Experimental results

Task: give the experimental result for Y2.6Sm0.4Ga1.2Fe3.8O12 (film, nominal composition, epitaxial garnet film).
Answer: saturation magnetisation 0.0167 T

Q: What saturation magnetisation has been measured for Fe14Pr2B (300 K)?
A: 1.59 T.

Q: What saturation magnetisation has been measured for Ni0.4Zn0.6Mn0.02Fe1.9O4 (saturation 4piMs of ferrite sample)?
A: 0.385 T.

Q: What saturation magnetisation has been measured for Y3Fe5O12 (polycrystal)?
A: 0.2 T.

Q: What saturation magnetisation has been measured for Ni (0 K)?
A: 0.635 T.

Q: What saturation magnetisation has been measured for Fe0.512Ni0.488 (50 wt% Ni, with 0.35 wt% Si, annealed, 298 K)?
A: 1.6 T.

Q: What saturation magnetisation has been measured for Ni (cast)?
A: 0.652 T.

Task: give the experimental result for Fe59V15O26 (film, bcc, as-deposited, oxygen-supersaturated).
Answer: saturation magnetisation 1.2 T

Task: give the experimental result for Co (hcp).
Answer: saturation magnetisation 1.77 T

Task: give the experimental result for Ho (along b, 4 K).
Answer: saturation magnetisation 3.75 T

Q: What saturation magnetisation has been measured for MnFe2O4 (polycrystal, 298 K)?
A: 0.48 T.

Task: give the experimental result for CrO2 (P42/mnm, rutile, 293 K).
Answer: saturation magnetisation 0.615 T